composition, source, hyperfine field [T]
"Fe (dilute impurity in iron host, for Ta)", experimental, 64
"Fe3O4 (Fd-3m, magnetite, octahedral B site; slightly Co-doped (Co0.01Fe2.99O4), for Fe, 298 K)", experimental, 46
"BaFe10Mn2O19 (hexaferrite, 4f1 site, for Fe, 80 K)", experimental, 52.4
"Fe7Se8 (C site, for Fe, 298 K)", experimental, 25.9
"Fe (at dilute implanted Er impurity, extrapolated to 0 K, for Er)", experimental, 768
Au2Mn (for Au), experimental, 160
"La0.4Sr0.6Co0.2Fe0.8O3 (perovskite, Fe3+ sextet, for Fe, 77 K)", experimental, 47
"Gd2Fe14B (4f site, for Gd, 100 K)", experimental, 15.74
"Fe2O3 (powder, hematite, natural hematite in soil sand fraction, for Fe, 298 K)", experimental, 50.8
"Fe5Si3 (mean over Fe sites, for Fe, 0 K)", experimental, 16.8
"Dy2Co7B3 (Co 6i2 site, first of two signals, for Co, 4.2 K)", experimental, 1.59
"Fe (low-temperature saturation value, for Fe)", experimental, 33
"Fe3O4 (B site, Fe(II,III), for Fe, 298 K)", experimental, 46
"Fe3P (powder, tetragonal, FeI site, ball-milled multiphase powder, for Fe)", experimental, 29.1
"Mg0.065Mn1.134Fe1.801O4 (powder, for Fe)", experimental, 37.3
Fe0.28TaS2 (for Fe), experimental, 14.8
"Er3Fe5O12 (garnet, tetrahedral d site, for Fe, 295 K)", experimental, 39.2
"Fe3Si (site A, component in multiphase sample, possibly amorphous, for Fe)", experimental, 20.2
"FeOOH (Pnma, goethite, for Fe, 295 K)", experimental, 38.2
"Fe0.64Ni0.36 (component of multiphase Ni0.50Fe0.50Si2 sample, for Fe, 298 K)", experimental, 30.4
"Fe2TiO5 (powder, monoclinic, most probable of distribution, prepared at 800 °C for 4 h in chlorine, possible Cl substitution, for Fe, 298 K)", experimental, 31
"FeNi3 (average field, ordered, order parameter S = 0.89, for Fe)", experimental, 27.7
"Fe2O3 (R-3c, polycrystal, hematite, at dilute 181Ta impurity on Fe site, for Ta, 279 K)", experimental, 10.7
"Fe5Si3 (η, hexagonal, low-field Fe site, extrapolated to 0 K, for Fe, 0 K)", experimental, 13.5